Laboratory data

formula, source, unit cell
"Sc2Fe3Si (P63/mmc, Mg2Cu3Si type)", measured, "a = 4.962 Å, c = 8.079 Å"
"Bi2O3 (δ, cubic, 1023 K)", measured, a = 5.665 Å
"Re (P63/mmc, hcp (A3), 298 K)", measured, "a = 2.76 Å, c = 4.45 Å"
"KSbO3 (R-3, E2_2 (ilmenite type))", measured, c = 18.25 Å
Cu3As (hP24), measured, a = 7.1 Å
"Kr (Fm-3m, fcc, 58 K)", measured, a = 5.721 Å
"Co0.1Mg0.9Al2O4 (Fd-3m, spinel, quenched from 1073 K)", measured, a = 8.086 Å
Ge2Sb2Te5 (trigonal), measured, c = 17.299 Å
"CaCd2As2 (P-3m1, CaAl2Si2 type)", measured, "a = 4.391 Å, c = 7.184 Å"
"ThPtGa (P-62m, Fe2P type, along a)", measured, a = 7.297 Å
Fe23Ho6H12 (tetragonal), measured, "a = 12.209 Å, c = 12.577 Å"
"Ce (P63/mmc, dhcp, beta phase)", measured, "a = 3.681 Å, c = 11.857 Å"
"PbSr2YCu3O6F4 (P4/mmm, powder)", measured, "a = 3.86 Å, c = 17.062 Å"
PbSeO3 (monoclinic), measured, "a = 4.53 Å, b = 5.51 Å, c = 6.86 Å"
"NaTaO3 (orthorhombic perovskite, 293 K)", measured, "a = 5.513 Å, b = 5.494 Å"
GaSr (AlSr type), measured, a = 12.484 Å
GeO2 (tetragonal), measured, "a = 4.4 Å, c = 2.9 Å"
Nb2AsC (MAX phase), measured, "a = 3.31 Å, c = 11.9 Å"
"RhAs3 (Im-3, skutterudite)", measured, a = 8.445 Å
KB5O8 (α), measured, c = 21.74 Å
"Cs2IrF6 (powder, hexagonal)", measured, "a = 6.24 Å, c = 5 Å"
Na2ZnGe2S6 (monoclinic), measured, c = 11.306 Å
"Ac2O3 (hexagonal, La2O3 type)", measured, "a = 4.07 Å, c = 6.29 Å"
"Zn1.971Ni0.090Co0.030Cr0.247Mn0.090Sb0.545O4 (powder, spinel, starting powder mixture before sintering)", measured, a = 8.55 Å